Experimental results

As measured, CdSe (film, electron trap, evaporated film, for Se vacancy) is found to have a defect level below the conduction band of 0.14 eV.
As measured, SiC (P63mc, film, 4H, hexagonal site, neutron-irradiated sample, for N) is found to have a defect level below the conduction band of 0.05 eV.
Si (As-implanted tail profile, annealed 1080 °C 10 s, for As-related defect) was studied experimentally, and its defect level below the conduction band equals 0.32 eV.
Si (acceptor, metastable configuration, for phosphorus substitutional-carbon interstitial complex (PsCi)) was studied experimentally, and its defect level below the conduction band equals 0.23 eV.